- GaN (P63mc, film, wurtzite, excitonic absorption edge, about 0.3% compressive strain, transmittance, 20 K): optical gap (measured) 3.5 eV
- Bi2S3 (film, optical absorption spectrum): optical gap (measured) 1.6 eV
- GaN (film, hexagonal, absorption edge, unintentionally doped n-type, epitaxial on sapphire, optical transmission, 298 K): optical gap (measured) 3.4 eV
- Sb2Te3 (optical data): optical gap (measured) 0.2 eV
- Si (amorphous, film, hydrogenated (a-Si:H), Tauc plot): optical gap (measured) 1.7 eV
- CdSe (F-43m, film, zincblende, direct, laser-annealed multilayer film, optical transmission, 298 K): optical gap (measured) 1.6 eV
- CdS: optical gap (measured) 2.3 eV
- BaSr2TeO6 (powder, doped with Dy3+, x = 0.06, diffuse reflectance Tauc plot): optical gap (measured) 5.2 eV
- NaLa0.95Eu0.05(WO4)2 (powder, scheelite type, UV-vis absorption): optical gap (measured) 3.9 eV
- FeNbO4 (indirect, photoelectrolysis quantum efficiency): optical gap (measured) 2.0 eV
- CdTe (film, undoped, sputtered): optical gap (measured) 1.5 eV
- NaNO2 (approximate value, ferroelectric phase, intrinsic absorption edge, 298 K): optical gap (measured) 3.1 eV
- EuSe (Fm-3m, NaCl structure, absorption edge, optical absorption, 300 K): optical gap (measured) 1.9 eV
- K0.95Na0.05Ta0.60Nb0.40O3 (cubic, direct, (αhν)^2 extrapolation, Tauc plot, 298 K): optical gap (measured) 3.2 eV
- ZnS (film, SILAR-grown with ultrasonic rinsing): optical gap (measured) 3.7 eV
- Bi2Te2.1Se0.9 (film, 9e+18 carriers per cm³, n-type, absorption edge not corrected for Burstein-Moss shift, FTIR transmission, 298 K): optical gap (measured) 0.4 eV
- Ag2In2SiSe6 (200 K): optical gap (measured) 1.7 eV
- V2O5 (direct forbidden transition, along a): optical gap (measured) 2.4 eV
- Ge32Se55Te13 (amorphous, film, optical transmission): optical gap (measured) 1.3 eV
- AgGaGeS2Se2 (photon energy at absorption coefficient 300 cm-1, optical absorption edge, 100 K): optical gap (measured) 2.5 eV
- V2O5 (E parallel to a, along a): optical gap (measured) 2.2 eV
- TiO2 (film, nanomosaic rutile, sputter-deposited single layer, rutile with alpha-PbO2-type growth defects, Tauc plot): optical gap (measured) 3.2 eV
- Sn0.95Mg0.05O2 (film, direct-gap plot, spin-coated on quartz, nominal Mg content, transmission Tauc plot): optical gap (measured) 3.7 eV
- Ba5Ta4O15 (undoped): optical gap (measured) 4.1 eV